Measured properties

Na3AgSnSe4 (monoclinic) by measurement -> unit cell a = 8.534 Å, b = 6.758 Å, c = 16.574 Å
FeAl2SiO5(OH)2 (chloritoid) by measurement -> unit cell a = 9.46 Å, b = 5.5 Å, c = 9.15 Å
GdBa2Cu3O7 (nominal O7) by measurement -> unit cell c = 11.703 Å
V3B2 (tetragonal) by measurement -> unit cell a = 5.746 Å, c = 3.032 Å